Measured properties

Mn3Si (spin density wave) | experimental | magnetic order antiferromagnetic
RbNiCl3 | experimental | magnetic order antiferromagnetic
CeMnSi2 (Cmcm, TbFeSi2 type) | experimental | magnetic order ferromagnetic
DyBa2Fe3O8 (P4/mmm, G-type, Fe sublattice) | experimental | magnetic order antiferromagnetic
CrCl3 (R-3, BiI3 type, zero field) | experimental | magnetic order antiferromagnetic
EuTe (type II) | experimental | magnetic order antiferromagnetic
DyNiAl (Fe2P type) | experimental | magnetic order ferromagnetic
MnNiGe (Pnma, TiNiSi type, spiral) | experimental | magnetic order antiferromagnetic
La0.5Sr0.5MnO3 (film, epitaxial on SrTiO3, tensile strain, A-type, metallic) | experimental | magnetic order antiferromagnetic
MnAs | experimental | magnetic order ferromagnetic
V2O3 (Mott insulator ground state) | experimental | magnetic order antiferromagnetic
CeB6 (below 2.3 K) | experimental | magnetic order antiferromagnetic